Measured properties

Os2Si3 by measurement -> band gap 2.3 eV
Al0.532In0.468P (indirect, lattice-matched to GaAs, 298 K) by measurement -> band gap 2.34 eV
CdSe (P63mc, wurtzite, 298 K) by measurement -> band gap 1.75 eV
ZnO (film, n+ doped layer) by measurement -> band gap 3.2 eV